Values from experiment

Task: give the experimental result for NaH3(SeO3)2 (x perpendicular to b' and c', y = b', 193 K).
Answer: piezoelectric coefficient d25 17 pC/N